## ZrN
Measured results
melting point: 2910 °C

## NbGa3 (incongruent)
Measured results
melting point: 1235 °C

## MgWO4
Measured results
melting point: 1358 °C

## I2
Measured results
melting point: 113 °C

## B4.3C (congruent)
Measured results
melting point: 2450 °C

## S4N4
Measured results
melting point: 178 °C

## XeF2 (solid)
Measured results
melting point: 129.03 °C

## CdCu2 (incongruent)
Measured results
melting point: 549 °C

## Na2S2O3(H2O)5 (semi-congruent)
Measured results
melting point: 48 °C

## MnMoO4 (approximate)
Measured results
melting point: 1130 °C

## Gd2O3
Measured results
melting point: 2350 °C

## HgBr (above the 1 atm sublimation temperature)
Measured results
melting point: 407 °C

## CoSe (P63/mmc, NiAs type, congruent)
Measured results
melting point: 1055 °C

## Te (hexagonal-rhombohedral, metallic)
Measured results
melting point: 449.8 °C

## La3Ga5SiO14 (langasite, approximate)
Measured results
melting point: 1470 °C

## BeO (ceramic, 99.5% pure)
Measured results
melting point: 2570 °C

## GaAs (under 15 atm)
Measured results
melting point: 1250 °C

## Na2S(H2O)9
Measured results
melting point: 50 °C

## Au
Measured results
melting point: 1072 °C

## SeOCl2
Measured results
melting point: 10.8 °C

## NbSi2 (P6222, C40)
Measured results
melting point: 1920 °C

## Pt0.678Rh0.322 (solidus)
Measured results
melting point: 1900 °C

## Ti0.15W0.85O2 (incongruent, to melt + W; minimum of solidus)
Measured results
melting point: 1505 °C

## Au (International Temperature Scale of 1948)
Measured results
melting point: 1063 °C

## SO3 (β)
Measured results
melting point: 32.5 °C

## Pt0.909Rh0.091 (solidus)
Measured results
melting point: 1835 °C

## MgTiO3 (R-3, ilmenite)
Measured results
melting point: 1630 °C

## TlAl2Cl7 (incongruent)
Measured results
melting point: 163 °C

## CaTiO3 (perovskite, monoclinic (pseudocubic))
Measured results
melting point: 1980 °C

## Sn (β (white tin))
Measured results
melting point: 231.9 °C

## VSi2 (hexagonal)
Measured results
melting point: 1670 °C

## WF6 (triple point at 55.1 kPa)
Measured results
melting point: 2 °C